Experimental results

By experiment, one obtains for Lu (polycrystal, 300 K) a density of 9830 kg/m³.